Q: What linear thermal expansion coefficient has been measured for La0.2Sr0.7TiO3 (mean, in 5% H2, oxygen-deficient, 300 to 1273 K)?
A: 9.5 10⁻⁶/K.

Q: What linear thermal expansion coefficient has been measured for ZrO2 (293 to 1473 K)?
A: 5.5 10⁻⁶/K.

Q: What linear thermal expansion coefficient has been measured for ZnS (80 K)?
A: 1.9 10⁻⁶/K.

Task: give the experimental result for Ta (800 K).
Answer: linear thermal expansion coefficient 7.2 10⁻⁶/K

Q: What linear thermal expansion coefficient has been measured for K2SO4 (293 to 873 K)?
A: 90 10⁻⁶/K.

Q: What linear thermal expansion coefficient has been measured for Al2O3 (ceramic, 99% alumina substrate)?
A: 6.8 10⁻⁶/K.

Q: What linear thermal expansion coefficient has been measured for In (fct)?
A: 32 10⁻⁶/K.

Q: What linear thermal expansion coefficient has been measured for Mo (413 K)?
A: 5.2 10⁻⁶/K.